Measured properties

[measured] LiMgPO4 (ceramic, sintered at 950 °C): linear thermal expansion coefficient = 10 10⁻⁶/K
[measured] Ir (273 K): linear thermal expansion coefficient = 6.4 10⁻⁶/K
[measured] CuAl2: linear thermal expansion coefficient = 16 10⁻⁶/K
[measured] MoSi2 (ceramic, mean up to 500 C): linear thermal expansion coefficient = 7.8 10⁻⁶/K